When SrMnO3 (cubic perovskite) is measured, the magnetic order is antiferromagnetic.
Researchers measured Mn2.9Sn0.1O4 (I41/amd, hausmannite type) and found that its magnetic order is ferrimagnetic.
When TbPd2Si (Pnma, Fe3C type) is measured, the magnetic order is antiferromagnetic.
Researchers measured HoPd2Sn and found that its magnetic order is antiferromagnetic.
When DyCo2Si2 (I4/mmm, polycrystal, ThCr2Si2 type) is measured, the magnetic order is antiferromagnetic.
When Ca3MnN3 is measured, the magnetic order is antiferromagnetic.
When La0.6Sr0.4FeO3 (perovskite, G-type) is measured, the magnetic order is antiferromagnetic.
When HgCr2Se4 is measured, the magnetic order is ferromagnetic.
When DyP (Fm-3m, NaCl type) is measured, the magnetic order is antiferromagnetic.
When Ce0.8La0.2Ru2Si2 is measured, the magnetic order is antiferromagnetic.
Researchers measured CeB6 (Pm-3m, CaB6 type) and found that its magnetic order is antiferromagnetic.
When CrPt3 (Pm-3m, Cu3Au (L1_2) type) is measured, the magnetic order is ferrimagnetic.
Researchers measured LaFeO3 (Pnma, distorted perovskite, slightly canted, weak net moment) and found that its magnetic order is antiferromagnetic.
When DyVO4 (zircon type distorted below 13.8 K) is measured, the magnetic order is antiferromagnetic.
Researchers measured NiO (type-II structure) and found that its magnetic order is antiferromagnetic.
When CePt2In7 (polycrystal) is measured, the magnetic order is antiferromagnetic.
Researchers measured Cu3Ni2SbO6 (delafossite-related, zigzag order) and found that its magnetic order is antiferromagnetic.
Researchers measured FeBr2 (P-3m1, metamagnet) and found that its magnetic order is antiferromagnetic.
When Ca2FeReO6 (B-site ordered perovskite) is measured, the magnetic order is ferrimagnetic.
Researchers measured La0.7Ba0.2K0.1MnO3 (powder, rhombohedral perovskite) and found that its magnetic order is ferromagnetic.
When TbSb (moments ferromagnetic in (111) planes, alternating along [111]) is measured, the magnetic order is antiferromagnetic.
Researchers measured Cs3C60 (Pm-3n, A15) and found that its magnetic order is antiferromagnetic.
Researchers measured NdNiSi2 (Cmcm, CeNiSi2 type) and found that its magnetic order is ferromagnetic.
Researchers measured CePdSb (hexagonal) and found that its magnetic order is ferromagnetic.